Measured properties

LiNbO3 (R3c, along a) by measurement -> static permittivity 85
K0.562Na0.438Nb0.768Ta0.232O3 (perovskite, domain-engineered, poled along [001], constant stress, along a, 298 K) by measurement -> static permittivity 291
ZnS (F-43m, polycrystal, zincblende, CVD multispectral grade, low-frequency limit) by measurement -> static permittivity 8.393
I2 (component eps22, at 0.05-10 MHz, along b, 298 K) by measurement -> static permittivity 3
BaMgF4 (neither constant stress nor constant strain, along b) by measurement -> static permittivity 8.24
YbMnO3 (hexagonal, approximate, grown from Bi2O3 melt, along c, 298 K) by measurement -> static permittivity 20
GaAs (semi-insulating, resistivity 1e7 ohm cm) by measurement -> static permittivity 12.3
Bi2S3 by measurement -> static permittivity 100
Al2O3 (ceramic, 99% pure, at 25 GHz, 773 K) by measurement -> static permittivity 9.85
Al2O3 (ceramic, HVOF-sprayed coating, at 1 MHz) by measurement -> static permittivity 7.87
CaCO3 (calcite, static, along c) by measurement -> static permittivity 7.56
FeSi2 (β) by measurement -> static permittivity 31
Ba0.75Ca0.25TiO3 (ceramic, at 1 kHz, sintered at 1450 C, 1.5% porosity, 298 K) by measurement -> static permittivity 660.6
SiC (3C, 298 K) by measurement -> static permittivity 9.52
PbTe (rock salt, 300 K) by measurement -> static permittivity 412
KBr (at 2 MHz, 298 K) by measurement -> static permittivity 4.78